K2CrO4 | experimental | density 2.711 g/cm³
NaNO3 (soda niter, specific gravity of mineral) | experimental | density 2.29 g/cm³
Sb (silvery form) | experimental | density 6.7 g/cm³
Cu2HgSnSe4 (I-42m, stannite, 300 K) | experimental | density 6.531 g/cm³
Mo6S3Br6 (Cmcm, X-ray density, 100 K) | experimental | density 5.7 g/cm³
W2C (hexagonal densely packed) | experimental | density 17.13 g/cm³
CsZnNdTe3 (orthorhombic, calculated from X-ray cell, 153 K) | experimental | density 5.45 g/cm³
PbTiO3 (ceramic) | experimental | density 7.78 g/cm³
AgMg (beta', 550 K) | experimental | density 5.936 g/cm³
Ga (specific gravity, historical measurement) | experimental | density 5.94 g/cm³
(UO2)3(AsO4)2(H2O)12 (troegerite, specific gravity of mineral) | experimental | density 3.3 g/cm³
Ag1.55Cu0.45S (II, cubic, 389 K) | experimental | density 6.736 g/cm³
UAl8Fe4 (I4/mmm, ThMn12 type) | experimental | density 5.83 g/cm³
Ca(BH4)2 | experimental | density 1.069 g/cm³
Ba(Gd0.5Pa0.5)O3 (perovskite-type) | experimental | density 7.461 g/cm³
MnO(OH) | experimental | density 4.14 g/cm³
RhSi | experimental | density 8.513 g/cm³
LiCl(H2O) (tetragonal) | experimental | density 1.73 g/cm³
Li2(Si0.25Ge0.75)2O5 (Aem2, orthorhombic, directly measured density) | experimental | density 3.3 g/cm³
Y (at STP) | experimental | density 4.469 g/cm³
CdMoTeO6 (tetragonal, calculated from X-ray cell) | experimental | density 5.682 g/cm³
(NH4)2Fe(SO4)2(H2O)6 (monoclinic) | experimental | density 1.86 g/cm³
CuAl6(PO4)4(OH)8(H2O)4 (turquoise) | experimental | density 2.8 g/cm³
BaTiO3 (powder, cubic, X-ray density) | experimental | density 6.014 g/cm³
Al4SO4(OH)10(H2O)5 (felsöbányaite) | experimental | density 2.35 g/cm³
CsH | experimental | density 3.43 g/cm³
SiC (6H, 300 K) | experimental | density 3.218 g/cm³
TlGaSnSe4 (cubic) | experimental | density 5.77 g/cm³
K3InP2 (orthorhombic) | experimental | density 2.58 g/cm³
BaF2 (Fm-3m, CaF2 type) | experimental | density 4.893 g/cm³
TlBr (cubic, 298 K) | experimental | density 7.4529 g/cm³
Ir (293 K) | experimental | density 22.64 g/cm³